Th7S12 (P63/m, Th7S12 type) | measured | melting point 1700 °C
Na6Al2(P2O7)3 (congruent) | measured | melting point 750 °C
Cu3Si (η) | measured | melting point 850 °C
Rb3PuCl6 (congruent) | measured | melting point 744 °C
B2O3 (approximate) | measured | melting point 450 °C
Ag6Sn (incongruent) | measured | melting point 724 °C
ZnSiP2 (I-42d, chalcopyrite) | measured | melting point 1370 °C
USi2 (α, congruent, approximate) | measured | melting point 1700 °C
PbCl2 | measured | melting point 495 °C
Ta0.8Zr0.2C (liquidus maximum of solid solution) | measured | melting point 3940 °C
Mg3V4O13 | measured | melting point 760 °C
MnSn2 (incongruent) | measured | melting point 548 °C
Na2Si2O5 (dry, zero water pressure) | measured | melting point 874 °C
PbO (β (yellow, orthorhombic)) | measured | melting point 885 °C
Al2TiO5 (pseudobrookite, approximate) | measured | melting point 1860 °C
CdTe (F-43m, zincblende) | measured | melting point 1098 °C
YC2 | measured | melting point 2300 °C
SnTe (approximate) | measured | melting point 796 °C
Al2O3 (R-3c, ruby, Cr3+-doped laser crystal) | measured | melting point 2050 °C
MgGa2O4 (spinel) | measured | melting point 1930 °C
Zn5B4O11 (incongruent) | measured | melting point 1045 °C
NaFeO2 | measured | melting point 1350 °C
Fe2Ta | measured | melting point 1780 °C
Cu2ZnSn3S8 (incongruent) | measured | melting point 700 °C
Ti (commercial purity) | measured | melting point 1668 °C
TiN | measured | melting point 2960 °C
La2S3 (γ) | measured | melting point 2080 °C
Bi2Se3 (rhombohedral) | measured | melting point 710 °C
Hf | measured | melting point 2226 °C
Ag3AsS3 (R3c, proustite) | measured | melting point 490 °C
I2 | measured | melting point 113.3 °C
Al6Si2O13 | measured | melting point 1830 °C